Reported measurements

Experiments find that B4C has a Young's modulus of 448.2 GPa.
Experiment gives Fe (α, bcc) a Young's modulus of 205.94 GPa.
Experiments find that Au (cubic, 298 K) has a Young's modulus of 76.12 GPa.
Experiment gives TiN (film, nanocrystalline arc-PVD coating on steel, 298 K) a Young's modulus of 404 GPa.
Experiments find that Ni (hard) has a Young's modulus of 219.2 GPa.
Experiments find that BaF2 (Hill average of single-crystal elastic constants, 298 K) has a Young's modulus of 65.4 GPa.
Experiment gives Ni (973 K) a Young's modulus of 166.71 GPa.
Experiments find that Al (298 K) has a Young's modulus of 71.3 GPa.
Experiment gives SiC (ceramic, α, pressureless-sintered dense commercial ceramic) a Young's modulus of 450 GPa.
Experiments find that Al2SiO4F2 (topaz, along b) has a Young's modulus of 283.4 GPa.
Experiment gives In (293 K) a Young's modulus of 12.7 GPa.
Experiments find that Mg (polycrystal, 293 K) has a Young's modulus of 44.69 GPa.
Experiments find that W0.95Re0.05 (296 K) has a Young's modulus of 405 GPa.
Experiments find that Ni0.99Co0.01 (film, electrodeposited bright plate) has a Young's modulus of 176.52 GPa.
Experiment gives Al2O3 (ceramic, hot pressed, 298 K) a Young's modulus of 400 GPa.
Experiments find that ZnSnAs2 has a Young's modulus of 97.7 GPa.
Experiments find that Ti (commercial purity, typical) has a Young's modulus of 114 GPa.
Experiments find that ErPdSb (polycrystal, half-Heusler, spark plasma sintered) has a Young's modulus of 123 GPa.
Experiment gives Te0.068Se0.932 (amorphous) a Young's modulus of 10.29 GPa.
Experiments find that Al87Ni8.7Y4.3 (amorphous) has a Young's modulus of 50 GPa.
Experiments find that (PbMg0.3333Nb0.6667O3)0.67(PbTiO3)0.33 (1/s11E, constant field, perpendicular to poling axis) has a Young's modulus of 14.5 GPa.
Experiments find that Mg (0% porosity, compression) has a Young's modulus of 44 GPa.
Experiments find that Ni2Si has a Young's modulus of 160.88 GPa.
Experiment gives Si3N4 (film) a Young's modulus of 325 GPa.